formula, source, second-harmonic coefficient [pm/V]
"LiNbO3 (at 1064 nm, d16, doped with 5% MgO)", experimental, 2.8
CdSe (d31), experimental, 18
"K2Ce(NO3)5(H2O)2 (at 1064.2 nm, d33, absolute value, uncertainty 0.10)", experimental, 0.13
"CdGeP2 (I-42d, chalcopyrite, d14, relative to GaAs d14 = 90 pm/V)", experimental, 109